As measured, SmS (semiconducting face centered cubic, to metallic phase, still face centered cubic) is found to have a transition pressure of 6.5 kbar.

PbS (Fm-3m, rock-salt, to orthorhombic) was studied experimentally, and its transition pressure equals 25 kbar.